Reported measurements

composition	bond length (lab-measured) [Å]
Kr (fcc, solid, zero pressure, for Kr-Kr)	3.99
Sm2(SO4)3(H2O)8 (to O(9), one of eight Sm-O, for Sm-O)	2.392
LiCl (cation-anion distance, half the cubic cell edge, for Li-Cl)	2.57
Ge (diamond structure, for Ge-Ge)	2.43
Na2O2 (P-62m, for O-O)	1.495
Zr (P63/mmc, hcp, for Zr-Zr)	3.19
Yb3Al5O12 (Ia-3d, garnet, tetrahedral site, for Al-O)	1.762
Ni (for Ni-Ni)	2.491